According to lab measurements, LiAlSi4O10 (at 589 nm, petalite, least principal value) has a refractive index of 1.505.
In the laboratory, K2(UO2)2(Si2O5)3(H2O)4 (Pnna, at 589 nm, weeksite, middle principal value) shows a refractive index of 1.603.
In the laboratory, (NH4)2Fe(SO4)2(H2O)6 (P21/c, at 589 nm, mohrite, greatest principal value) shows a refractive index of 1.499.
According to lab measurements, Li2S2O6(H2O)2 (at 589 nm, least principal value, 298 K) has a refractive index of 1.5487.
According to lab measurements, Mg5F2Si2O8 (at 589 nm, middle principal value) has a refractive index of 1.594.
In the laboratory, RbH2AsO4 (at 1000 nm, tetragonal, along c) shows a refractive index of 1.5121.
In the laboratory, SiO2 (at 100000 nm, α-quartz, along c) shows a refractive index of 2.176.
According to lab measurements, LiI (at 470 nm, Li-6 enriched, Eu-activated scintillator) has a refractive index of 1.96.
According to lab measurements, CaCO3 (at 656 nm, aragonite, least principal value) has a refractive index of 1.5282.
In the laboratory, TeO2 (at 633 nm, in the basal plane, 298 K) shows a refractive index of 2.27.
According to lab measurements, SrSO4 (at 431 nm, celestine, least principal value, 291 K) has a refractive index of 1.6322.
According to lab measurements, CaLiAl2(AlBeSi2)O10(OH)2 (C2/c, at 589 nm, bityite, 2M1 polytype, least principal value) has a refractive index of 1.651.